Reported measurements

Nb2C (along a) by measurement -> linear thermal expansion coefficient 7 10⁻⁶/K
PbS by measurement -> linear thermal expansion coefficient 20 10⁻⁶/K
Sn (along c, 298 K) by measurement -> linear thermal expansion coefficient 32 10⁻⁶/K
Al2O3 (sapphire, along c, 293 K) by measurement -> linear thermal expansion coefficient 5.4 10⁻⁶/K
Li (150 K) by measurement -> linear thermal expansion coefficient 32 10⁻⁶/K
Co (along c) by measurement -> linear thermal expansion coefficient 15 10⁻⁶/K
Sc2W3O12 (along a, 10 to 450 K) by measurement -> linear thermal expansion coefficient -6.5 10⁻⁶/K
CoCr2O4 (spinel, 1073 K) by measurement -> linear thermal expansion coefficient 7.2 10⁻⁶/K
Al2O3 (R-3c, corundum (α), along a, 296 to 2298 K) by measurement -> linear thermal expansion coefficient 7.3 10⁻⁶/K
SiC (hexagonal, in the basal plane) by measurement -> linear thermal expansion coefficient 4.3 10⁻⁶/K
SiO2 (amorphous, vitreous silica, 298 to 773 K) by measurement -> linear thermal expansion coefficient 0.52 10⁻⁶/K
Ag (700 K) by measurement -> linear thermal expansion coefficient 22 10⁻⁶/K
GdVO4 (I41/amd, zircon, along c, 298 to 813 K) by measurement -> linear thermal expansion coefficient 8.9 10⁻⁶/K
C (Fd-3m, diamond structure) by measurement -> linear thermal expansion coefficient 1.2 10⁻⁶/K
Pt0.798Ir0.202 (273 to 1773 K) by measurement -> linear thermal expansion coefficient 10 10⁻⁶/K
Lu2(MoO4)3 (orthorhombic, along b, 298 to 1073 K) by measurement -> linear thermal expansion coefficient -1.6 10⁻⁶/K
In (along c, 20 K) by measurement -> linear thermal expansion coefficient 18 10⁻⁶/K
YAlO3 (along a, 300 K) by measurement -> linear thermal expansion coefficient 2.3 10⁻⁶/K
CrB2 (P6/mmm, AlB2 type, mean, range uncertain, probably 0-600 C) by measurement -> linear thermal expansion coefficient 11 10⁻⁶/K
InSe (γ, along c, 50 to 300 K) by measurement -> linear thermal expansion coefficient 13 10⁻⁶/K
CaMg(CO3)2 (dolomite, 293 to 473 K) by measurement -> linear thermal expansion coefficient 10 10⁻⁶/K
SiC (F-43m, polycrystal, cubic (β), CVD material, 293 K) by measurement -> linear thermal expansion coefficient 2.5 10⁻⁶/K
CsCl (298 K) by measurement -> linear thermal expansion coefficient 50 10⁻⁶/K
CaMg0.5AlSi1.5O6 (C2/c, clinopyroxene, mean from room temperature, along a*) by measurement -> linear thermal expansion coefficient 6.9 10⁻⁶/K